Zn (hexagonal, adiabatic, 400 K) | experimental | elastic constant C44 35.73 GPa
V (cubic, 200 K) | experimental | elastic constant C44 43.53 GPa
MgAl2O4 (cubic, 298 K) | experimental | elastic constant C44 154.8 GPa
Ta (Im-3m, bcc) | experimental | elastic constant C44 82 GPa
Co79Al10W11 (Co3(Al,W), γ', at liquid helium temperature) | experimental | elastic constant C44 162 GPa
PbMg0.2367Nb0.4733Ti0.29O3 ([001] poled, constant field) | experimental | elastic constant C44 63 GPa
Ti0.7242Nb0.2382Zr0.0197Ta0.0066O0.0112 (Im-3m, β (bcc), composition converted from wt%) | experimental | elastic constant C44 28 GPa
K (90 K) | experimental | elastic constant C44 2.6 GPa
Ru (P63/mmc, hcp, 173 K) | experimental | elastic constant C44 185.3 GPa
La3Ga5SiO14 (langasite, 298 K) | experimental | elastic constant C44 53.3 GPa
Au | experimental | elastic constant C44 41.5 GPa
GaS | experimental | elastic constant C44 8 GPa
LiCl (300 K) | experimental | elastic constant C44 24.6 GPa
Bi12GeO20 | experimental | elastic constant C44 25.52 GPa
ZnS (302 K) | experimental | elastic constant C44 45.1 GPa
In (tetragonal, 293 K) | experimental | elastic constant C44 6.55 GPa
CsC8 (stage-1 graphite intercalation compound, 295 K) | experimental | elastic constant C44 3.07 GPa
NaF (300 K) | experimental | elastic constant C44 28.22 GPa
Lu (P63/mmc, hcp, adiabatic, 300 K) | experimental | elastic constant C44 26.79 GPa
Y (P63/mmc, α, hcp, adiabatic, 300 K) | experimental | elastic constant C44 25.13 GPa
PbTiO3 | experimental | elastic constant C44 65 GPa
Y (hexagonal, adiabatic, 298 K) | experimental | elastic constant C44 24.3 GPa
Pb0.965Tl0.035 (77 K) | experimental | elastic constant C44 17.73 GPa
Pd | experimental | elastic constant C44 71.1 GPa